Q: What unit cell has been measured for Ca0.12WO3 (cubic perovskite tungsten bronze)?
A: a = 3.796 Å.

Q: What unit cell has been measured for VAl3 (I4/mmm, D0_22, face-centred tetragonal cell)?
A: a = 5.33 Å, c = 8.31 Å.

Task: give the experimental result for LuAu2 (I4/mmm, MoSi2 type).
Answer: unit cell a = 3.623 Å, c = 8.875 Å

Q: What unit cell has been measured for La2Pd2O5 (P42/m, powder)?
A: a = 6.686 Å, c = 5.616 Å.

Task: give the experimental result for NbCoSi (Co2Si type).
Answer: unit cell a = 6.231 Å, b = 3.66 Å, c = 7.07 Å

Task: give the experimental result for La1.5Mg0.5Ni7 (polycrystal, 2H, coexists with 3R polytype).
Answer: unit cell a = 5.044 Å, c = 24.346 Å

Task: give the experimental result for CaWO4 (I41/a, scheelite, recovered after high-pressure laser heating, 298 K).
Answer: unit cell a = 5.24 Å, c = 11.374 Å

Q: What unit cell has been measured for RhP2 (arsenopyrite, 298 K)?
A: c = 5.837 Å.

Task: give the experimental result for Be22Re (complex cubic).
Answer: unit cell a = 11.56 Å

Q: What unit cell has been measured for Ca10(PO4)6(OH)2 (hydroxyapatite, natural crystal, 0.36 wt% Cl)?
A: a = 9.429 Å, c = 6.883 Å.

Task: give the experimental result for Mg9Si4O18H2 (hydroxyl clinohumite, monoclinic).
Answer: unit cell a = 13.682 Å, b = 4.755 Å, c = 10.264 Å

Q: What unit cell has been measured for K2SeO4 (oP28)?
A: a = 6.02 Å.

Task: give the experimental result for Pt2Si (I4/mmm, ZrH2 type).
Answer: unit cell a = 3.93 Å, c = 5.92 Å

Task: give the experimental result for CuSO4(H2O)5 (chalcanthite, triclinic).
Answer: unit cell a = 6.104 Å, b = 10.72 Å, c = 5.949 Å

Q: What unit cell has been measured for LiVSe2?
A: a = 3.584 Å, c = 6.356 Å.

Q: What unit cell has been measured for PrP (Fm-3m, NaCl type, 298 K)?
A: a = 5.87 Å.